Values from experiment

Experiments find that Rh (film, initial heat, evaporated film, for C2H4) has a heat of adsorption of 50 kcal/mol.
Experiment gives Fe (film, initial value, falls with coverage, for O2, 298 K) a heat of adsorption of 136 kcal/mol.
Experiments find that W ((110) face, boundary-free diffusion, for CO, 4.2 K) has a heat of adsorption of 90 kcal/mol.
Experiments find that W ((111) face, low coverage, dissociative adsorption, for H2) has a heat of adsorption of 37 kcal/mol.
Experiments find that C (powder, uncoated graphitized carbon, low coverage, for n-pentane, 373 to 423 K) has a heat of adsorption of 8.9 kcal/mol.
Experiment gives MnCl2 (zero surface coverage, for benzene, 343 to 368 K) a heat of adsorption of 13.2 kcal/mol.
Experiments find that W (chemisorption, for O2) has a heat of adsorption of 194 kcal/mol.
Experiment gives Ni ((111) face, initial heat of chemisorption, for CO) a heat of adsorption of 27 kcal/mol.
Experiment gives Pd ((210) face, initial heat, for CO) a heat of adsorption of 35 kcal/mol.
Experiments find that Ir (Fm-3m, (111) face, fcc, for N) has a heat of adsorption of 127 kcal/mol.
Experiments find that W (film, initial heat, evaporated film, for N2) has a heat of adsorption of 95 kcal/mol.
Experiment gives Re (metal-atom bond strength, relative to free gas atom, for N) a heat of adsorption of 144 kcal/mol.
Experiment gives Au (metal-atom bond strength, relative to free gas atom, for O) a heat of adsorption of 79 kcal/mol.
Experiment gives C (graphite, graphitized carbon black, initial differential heat, approximate, for propyl chloride) a heat of adsorption of 9.5 kcal/mol.
Experiment gives W (zero-coverage limit, film or filament, for N2, 298 K) a heat of adsorption of 95 kcal/mol.
Experiments find that Ta (film, initial heat, dissociative chemisorption, per mole H2, for H2) has a heat of adsorption of 45 kcal/mol.
Experiments find that Fe ((111) face, low coverage, per adsorbed atom, for N) has a heat of adsorption of 139 kcal/mol.
Experiments find that Fe ((110) face, bond energy per adsorbed atom, for N) has a heat of adsorption of 140 kcal/mol.
Experiments find that W (chemisorption, for CO2) has a heat of adsorption of 122 kcal/mol.
Experiments find that CoCl2 (zero surface coverage, for chlorobenzene, 323 to 353 K) has a heat of adsorption of 10.7 kcal/mol.
Experiments find that Si (for O) has a heat of adsorption of 115 kcal/mol.
Experiment gives Fe (reduced surface, for Ar) a heat of adsorption of 3.2 kcal/mol.
Experiments find that Au (initial differential heat, zero-coverage limit, for CO) has a heat of adsorption of 9 kcal/mol.
Experiment gives Mn2O3 (initial heat, oxidized surface, slightly oxygen-deficient, for O2, 298 K) a heat of adsorption of 24 kcal/mol.